Experimental results

Experiment gives GaAs (zone-centre conduction band minimum) an electron mass of 0.067 m_e.
Experiments find that CdS (polaron, H parallel c, photon energy 3.68 meV, transverse, 3 K) has an electron mass of 0.16 m_e.